Experimental results

composition, source, unit cell
"HoB6 (Pm-3m, CaB6 type)", measured, a = 4.1 Å
LiBO2 (monoclinic), measured, "a = 5.84 Å, b = 4.35 Å, c = 6.45 Å"
"HoInAu (P-62m, powder, Fe2P type)", measured, c = 3.87 Å
"BaMnO3 (powder, 2H hexagonal perovskite, nominal composition, minor Ba3Mn2O8 and MnO2 present, 298 K)", measured, a = 5.7 Å
Zr4Co4Ge7 (V-phase), measured, "a = 13.23 Å, c = 5.23 Å"
"Mn (cubic, 298 K)", measured, a = 8.91 Å
"Nb2C (P63/mmc, L'3 type)", measured, "a = 3.13 Å, c = 4.97 Å"
Sr2FeWO6 (double perovskite), measured, "a = 5.65 Å, c = 7.94 Å"